Reported measurements

Q: What unit cell has been measured for PdS2 (orthorhombic)?
A: a = 5.46 Å, c = 7.53 Å.

Task: give the experimental result for Ni3(NO3)2(OH)4 (P-3m1, hexagonal, Ni(OH)2-derived, same for both crystallite types).
Answer: unit cell c = 6.92 Å

Q: What unit cell has been measured for Ca10(SiO4)3(SO4)3F2 (P63/m, fluorellestadite)?
A: a = 9.44 Å, c = 6.94 Å.

Q: What unit cell has been measured for Tl2CrF5(H2O) (K2PtCl6 type)?
A: a = 8.41 Å.

Task: give the experimental result for Mg2SiO4 (α, forsterite).
Answer: unit cell a = 4.75 Å, b = 10.19 Å, c = 5.98 Å

Q: What unit cell has been measured for Al6Fe (orthorhombic, metastable)?
A: a = 6.45 Å, b = 7.44 Å, c = 8.78 Å.

Task: give the experimental result for Hg0.9Pb0.1Ba2Ca2Cu3O8 (P4/mmm, tetragonal).
Answer: unit cell a = 3.85 Å, c = 15.84 Å

Task: give the experimental result for NiSeO4(H2O) (powder, A2/a setting, 298 K).
Answer: unit cell a = 7.53 Å, b = 7.95 Å, c = 6.97 Å

Task: give the experimental result for Mn4Be3(SiO4)3S (helvine).
Answer: unit cell a = 8.29 Å

Task: give the experimental result for CdHg(SCN)4.
Answer: unit cell a = 11.49 Å

Task: give the experimental result for C (graphite).
Answer: unit cell a = 2.46 Å, c = 6.71 Å

Task: give the experimental result for Li2B4O7.
Answer: unit cell a = 9.48 Å

Task: give the experimental result for Co2MnAl (B2/L2_1, partly disordered).
Answer: unit cell a = 5.76 Å

Task: give the experimental result for AgNbO3 (III, orthorhombic, 293 K).
Answer: unit cell a = 11.21 Å, b = 15.66 Å, c = 11.1 Å

Q: What unit cell has been measured for Ca2Mg11(CO3)9(HCO3)4(OH)4(H2O)6 (R32, sergeevite)?
A: a = 19.01 Å, c = 7.82 Å.

Task: give the experimental result for CeVO3 (orthorhombic perovskite, 298 K).
Answer: unit cell a = 5.54 Å, b = 5.54 Å, c = 7.81 Å

Task: give the experimental result for Ba0.99Eu0.01MgAl10O17 (hexagonal).
Answer: unit cell a = 5.64 Å, c = 22.7 Å

Q: What unit cell has been measured for Ag5Al3 (hexagonal)?
A: a = 2.88 Å.

Q: What unit cell has been measured for La2CuO4 (orthorhombic distorted K2NiF4 type)?
A: b = 5.4 Å.

Task: give the experimental result for Ba6Ga2SnSe11 (monoclinic).
Answer: unit cell a = 18.71 Å, b = 7.11 Å, c = 19.16 Å

Q: What unit cell has been measured for Li2TiO3 (Fm-3m, rock salt)?
A: a = 4.13 Å.

Q: What unit cell has been measured for PbTlCuAs2S5 (wallisite)?
A: a = 7.98 Å, b = 8.98 Å, c = 7.76 Å.

Q: What unit cell has been measured for Rb3Mn2Cl7 (I4/mmm, powder, Sr3Ti2O7 type)?
A: a = 5.06 Å, c = 26.15 Å.

Q: What unit cell has been measured for ICl (β)?
A: a = 8.88 Å, b = 8.4 Å, c = 7.57 Å.